Experimental results

## FeO(OH) (feroxyhite, magnetically ordered state, for Fe, 298 K)
Lab-measured results
quadrupole splitting: 0.06 mm/s

## SnIF (for Sn)
Lab-measured results
quadrupole splitting: 0.76 mm/s

## FeSi (component of multiphase Ni0.75Fe0.25Si2 sample, for Fe, 298 K)
Lab-measured results
quadrupole splitting: 0.43 mm/s

## Fe0.875S (monoclinic pyrrhotite, magnetically split, 251 kG site, 31% of Fe, for Fe, 298 K)
Lab-measured results
quadrupole splitting: 0.06 mm/s

## K4Ru(CN)5NO2(H2O)2 (large uncertainty, for Ru, 4.2 K)
Lab-measured results
quadrupole splitting: 0.28 mm/s

## Nd3Fe24.5Cr4.5 (Fe site group 2 of 5, for Fe, 4.2 K)
Lab-measured results
quadrupole splitting: 0.11 mm/s

## KFe3AlSi3O10(OH)2 (annite, Fe2+ at M2 site, natural sample with some Fe3+, for Fe, 298 K)
Lab-measured results
quadrupole splitting: 2.5 mm/s

## Li1.11FePS3 (Fe(A) site, as in host, for Fe, 298 K)
Lab-measured results
quadrupole splitting: 1.55 mm/s